When Fe2O3 (hematite, spin-canted, parasitic ferromagnetism) is measured, the magnetic order is antiferromagnetic.
Researchers measured MnO2 (β) and found that its magnetic order is antiferromagnetic.
Researchers measured Mn1.11Al0.89 (τ, tetragonal, metastable phase, 72 wt% Mn) and found that its magnetic order is ferromagnetic.
When Pt3Cr (Pm-3m, ordered L12) is measured, the magnetic order is ferromagnetic.
Researchers measured AlFeO3 (Pna21, collinear) and found that its magnetic order is ferrimagnetic.
When ErAlGa (P6/mmm, AlB2 type) is measured, the magnetic order is antiferromagnetic.
When CeCu2In is measured, the magnetic order is antiferromagnetic.
When NiO (rock-salt, type II fcc order) is measured, the magnetic order is antiferromagnetic.
When Sr2CoMoO6 (double perovskite) is measured, the magnetic order is antiferromagnetic.
Researchers measured Tb2(SO4)3(H2O)8 and found that its magnetic order is ferromagnetic.
Researchers measured Ge0.89Mn0.07Eu0.04Te (rhombohedral, p-type, about 10^21 holes per cm3, nominal composition) and found that its magnetic order is ferromagnetic.
Researchers measured USb0.8Te0.2 and found that its magnetic order is ferromagnetic.
When Mn3GaC (ferromagnetic above 165 K) is measured, the magnetic order is antiferromagnetic.
When Sr2Cu3O5 (3-leg ladder) is measured, the magnetic order is antiferromagnetic.
Researchers measured La2CuO4 (T/O) and found that its magnetic order is antiferromagnetic.
When Mn (α, 4.2 K) is measured, the magnetic order is antiferromagnetic.